Values from experiment

composition, source, Néel temperature [K]
"Mn3ZnN (perovskite, onset of triangular phase; second magnetic transition at 140 K)", lab-measured, 183
SmRu4P12, lab-measured, 16
DyCrO3 (ordering of Dy moments), lab-measured, 2.2
"MnAu2 (tetragonal, approximate; susceptibility maximum)", lab-measured, 370
NdB6 (approximate value), lab-measured, 7
"V2O3 (approximate, first-order transition to paramagnetic metal)", lab-measured, 160
NaCuMoO4(OH) (zero field), lab-measured, 0.63
Cs4Fe3F10 (approximate), lab-measured, 22
"Dy (P63/mmc, hcp, from critical-exponent fit of hyperfine field)", lab-measured, 180
PrB6 (paramagnetic to incommensurate antiferromagnetic), lab-measured, 6.9
CuCl2, lab-measured, 24
"CeAl2 (Fd-3m, cubic Laves, modulated antiferromagnetic structure)", lab-measured, 3.8
"DyFeO3 (perovskite, approximate value)", lab-measured, 650
Ag2NiO2, lab-measured, 56
"Sm (α, hexagonal sites)", lab-measured, 109
Er (ferromagnetic below 19 K), lab-measured, 80
"UAs (Fm-3m, rocksalt, first-order, to type-I antiferromagnet)", lab-measured, 125
"Mn3GaN0.5 (perovskite, on cooling, first-order transition)", lab-measured, 524
"Fe2SiS4 (Pnma, olivine)", lab-measured, 126
"RhMn3 (Pm-3m, L1_2)", lab-measured, 855
"Nd2CuO4 (I4/mmm, T')", lab-measured, 240
Mn2Au5 (ordered), lab-measured, 355
"LaSr2Mn2O7 (powder, n=2 Ruddlesden-Popper)", lab-measured, 200
CoF2, lab-measured, 37
UGa, lab-measured, 27
"Co3O4 (Fd-3m, spinel)", lab-measured, 30
DyNi2B2C (commensurate antiferromagnetic order), lab-measured, 10
"YMnO3 (P63cm, hexagonal, approximate)", lab-measured, 70
NaCu2O2 (Pnma), lab-measured, 13
"Fe2O3 (R-3c, hematite (α, corundum), weak ferromagnetism below it, listed as Curie temperature)", lab-measured, 956
"Cr3Se4 (powder, monoclinic, NiAs-derived)", lab-measured, 80
DyFeO3 (Fe sublattice ordering), lab-measured, 635